Measured properties

Researchers measured Ni (at 600 nm, polished surface) and found that its reflectance is 65 %.